{"formula": "Ca(NO3)2(H2O)4 (monoclinic)", "source": "experimental", "refractive index": 1.498}
{"formula": "Na0.14Ca0.86Al1.86Si2.14O8 (at 589 nm, bytownite (plagioclase), natural mineral, minor K and Fe, greatest principal value)", "source": "experimental", "refractive index": 1.5859}
{"formula": "Mn5(AsO4)2(OH)4 (at 589 nm, greatest principal value)", "source": "experimental", "refractive index": 1.816}
{"formula": "Cu2(OH)AsO4 (P21/c, at 589 nm, olivenite, least principal value)", "source": "experimental", "refractive index": 1.772}